Cu2MnSiS4 (orthorhombic) | measured | unit cell b = 6.438 Å
RbO2 (I4/mmm, C11, CaC2 type, face-centred tetragonal cell) | measured | unit cell a = 5.98 Å
Fe1.125Te (P4/nmm, powder, Cu2Sb type) | measured | unit cell a = 3.825 Å, c = 6.282 Å
Cu1.95Te (hexagonal, approximate composition, tellurium-rich) | measured | unit cell a = 4.19 Å, c = 7.24 Å
Mg1.2Fe1.6Ti0.2O4 (Fd-3m, polycrystal, spinel, slowly cooled) | measured | unit cell a = 8.4 Å
K2SiF6 (Fm-3m, K2PtCl6 type (J1_1)) | measured | unit cell a = 8.19 Å
VO(H2PO4)2(H2O) | measured | unit cell a = 12.046 Å, b = 8.147 Å, c = 7.548 Å
GdIr3B2 (ErIr3B2 type) | measured | unit cell a = 5.466 Å, b = 9.473 Å, c = 3.092 Å
Na0.74Ag1.26BaSnS4 (tetragonal) | measured | unit cell a = 7.052 Å, c = 8.069 Å
ThC2 (β, body-centred tetragonal) | measured | unit cell a = 4.235 Å, c = 5.408 Å
NaKZrSi3O9(H2O)2 (georgechaoite) | measured | unit cell a = 11.836 Å, b = 12.94 Å, c = 6.735 Å
K2ZrSi6O15 (dalyite) | measured | unit cell a = 7.371 Å, b = 7.73 Å, c = 6.912 Å
La0.9Ca0.1CoO3 (powder, rhombohedral perovskite, hexagonal axes) | measured | unit cell a = 5.443 Å, c = 13.104 Å
PrScO3 (orthorhombic, Pbnm) | measured | unit cell a = 5.609 Å, b = 5.777 Å, c = 8.031 Å
CaSiO3 (monoclinic) | measured | unit cell a = 15.36 Å, b = 7.295 Å, c = 7.084 Å
Ti (P63/mmc, α (hcp)) | measured | unit cell a = 2.94 Å, c = 4.67 Å
Cd13Cs (cF112) | measured | unit cell a = 13.92 Å
SrRuO3 (film, perovskite, out-of-plane, pseudocubic, film on MgO(100)) | measured | unit cell a = 3.93 Å
SmCu2In (Fm-3m, MnCu2Al type) | measured | unit cell a = 6.732 Å
HoPt3 (Pm-3m, ordered Cu3Au type) | measured | unit cell a = 4.058 Å
YBa2Cu3O6.91 (orthorhombic, 298 K) | measured | unit cell a = 3.812 Å, b = 3.884 Å, c = 11.683 Å
K2Sb4O11 (approximate, monoclinic) | measured | unit cell a = 19.5 Å, b = 7.5 Å, c = 7.2 Å
NiCr2O4 (I41/amd, powder, tetragonally distorted spinel, body-centred tetragonal cell, 77 K) | measured | unit cell a = 5.76 Å, c = 8.5 Å
YbAu (FeB type) | measured | unit cell a = 7.43 Å, b = 4.59 Å, c = 5.849 Å